Reported measurements

## CeO2 (ceramic, sintered, density 6.20 g/cm3, 320.3 K)
Measured results
thermal conductivity: 0.117 W/(cm K)

## Ti (700 K)
Measured results
thermal conductivity: 0.194 W/(cm K)

## Ir (fcc, 273 to 373 K)
Measured results
thermal conductivity: 1.48 W/(cm K)

## PbTe (cubic, 100 K)
Measured results
thermal conductivity: 0.08 W/(cm K)